Reported measurements

## Li10GeP2S12 (thio-LISICON, for Li)
Experimental results
activation energy of ionic conduction: 0.22 eV

## SnF2 (α, monoclinic, below the 443 K transition, for F)
Experimental results
activation energy of ionic conduction: 0.53 eV

## La0.45Pr0.45Sr0.1In0.8Mg0.2O2.85 (ceramic, orthorhombic GdFeO3 type, from total electrical conductivity, for O)
Experimental results
activation energy of ionic conduction: 0.84 eV

## (ZrO2)0.92(Yb2O3)0.08 (for O)
Experimental results
activation energy of ionic conduction: 0.75 eV